| Material | Band gap (eV) |
|---|---|
| Ag3SI (β) | 1.11 |
| AgI (wurtzite) | 3.0 |